Zn3P2 is a semiconductor whose band gap is about 1.5 eV.

The band gap of MoNiP is 0 eV, as it is metallic.